Measured properties

Co3S4 (Fd-3m, linnaeite, octahedral site, for Co-S) was studied experimentally, and its bond length equals 2.269 Å.